Band gap
- Pb₃P₂S₈: 2.4 eV
- CaPd₂P₂: 0 eV